Laboratory data

Experiments find that WC has a unit cell of a = 2.91 Å, c = 2.84 Å.

Experiments find that YBa2Cu3O6.7 (polycrystal, orthorhombic-II) has a unit cell of a = 3.83 Å, c = 11.72 Å.

Experiments find that K6InAs3 (triclinic) has a unit cell of a = 9.13 Å, b = 9.11 Å, c = 19.61 Å.

Experiment gives Pr0.67Ba0.22Sr0.11Mn0.95Fe0.05O3 (powder, orthorhombic perovskite, Pnma, 298 K) a unit cell of a = 5.52 Å, b = 7.75 Å, c = 5.48 Å.

Experiments find that CaCO3 (orthorhombic) has a unit cell of a = 7.97 Å, b = 5.74 Å, c = 4.96 Å.

Experiment gives Rh2Sn (Ni2Si type) a unit cell of a = 8.21 Å, b = 5.52 Å, c = 4.22 Å.

Experiments find that CdPd (P4/mmm, L1_0 (AuCu type)) has a unit cell of a = 4.31 Å, c = 3.65 Å.

Experiments find that La2Fe1.76S5 (orthorhombic) has a unit cell of a = 4 Å, b = 32.94 Å, c = 11.29 Å.

Experiment gives V0.51C0.49 (Fm-3m, NaCl type, carbon-rich limit of VC phase, approximate composition) a unit cell of a = 4.18 Å.

Experiment gives Na2Mo6Se6 (P63/m, Tl2Mo6Se6 type) a unit cell of a = 8.66 Å, c = 4.49 Å.

Experiment gives LuTc2 (P63/mmc, MgZn2 type (C14)) a unit cell of a = 5.31 Å, c = 8.74 Å.

Experiment gives NiRh2O4 (tetragonally distorted spinel) a unit cell of a = 8.36 Å, c = 8.67 Å.

Experiments find that YBa2Cu3O6 (P4/mmm, powder, tetragonal, 296 K) has a unit cell of a = 3.86 Å, c = 11.83 Å.

Experiment gives Cu3(PO4)2 (triclinic cell) a unit cell of a = 4.85 Å, b = 5.29 Å, c = 6.18 Å.

Experiment gives Lu2SiO5 (monoclinic C2/c) a unit cell of a = 14.25 Å, b = 6.64 Å, c = 10.24 Å.

Experiments find that Cs2RbPdF6 (I4/mmm, tetragonal distorted elpasolite) has a unit cell of a = 6.41 Å, c = 9.57 Å.

Experiments find that Ba5CuIr3O12 (P3c1) has a unit cell of a = 10.14 Å, c = 21.66 Å.

Experiments find that Sb2Te3 (R-3m, tetradymite type) has a unit cell of a = 4.26 Å, c = 30.45 Å.

Experiments find that Pb8Na2(PO4)6 (P63/m, apatite) has a unit cell of a = 9.72 Å.

Experiment gives Cu(N3)2 (orthorhombic) a unit cell of c = 3.07 Å.

Experiments find that Tb2Ba2Cu2Ti2O11 (quadruple perovskite) has a unit cell of a = 3.88 Å.

Experiment gives HgLi2Tl (B2) a unit cell of a = 3.35 Å.

Experiment gives LaVO3 (tetragonal, low-temperature phase, larger cell, 77 K) a unit cell of a = 7.87 Å, c = 7.74 Å.

Experiments find that CdSe0.50Te0.50 (F-43m, powder, sphalerite) has a unit cell of a = 6.3 Å.